Experimental results

compound & method & saturation magnetostriction [10⁻⁶] \\
\hline
Fe0.879Si0.121 (polycrystal, rapidly quenched, Fe-6.5 wt% Si) & experiment & 0.6 \\
Fe0.562Ni0.438 & experiment & 25 \\
Ni96.4Co0.5Sn3.0 (polycrystal, 290 K) & experiment & -22 \\
Ti0.04Fe2.96O4 (along [100], 293 K) & experiment & -6 \\
NiFe2O4 (spinel, along [100]) & experiment & -46 \\
Co72Fe3P16B6Al3 (amorphous) & experiment & 0 \\
CoFe2O4 (spinel, along [111], 298 K) & experiment & 120 \\
Fe3O4 (cubic, along [100]) & experiment & -20 \\
Ni (along [100], 298 K) & experiment & -51 \\
Ni70Fe27B3 (film, fcc, electroless-deposited) & experiment & 5 \\
Fe (Im-3m, bcc, along [111]) & experiment & -20 \\
Fe0.81Ga0.19 (polycrystal, A2, directionally grown rod, 20 mm/h, along rod axis, strong <001> texture, 74.1 MPa compressive prestress) & experiment & 271 \\
Fe3O4 (magnetite, along [111]) & experiment & 73 \\
Co96B4 (film, hcp, electroless-deposited) & experiment & -1 \\
CuFe2O4 (polycrystal, approximate, 298 K) & experiment & -15 \\
Eu3Fe5O12 (Ia-3d, garnet, along [100], 78 K) & experiment & 86 \\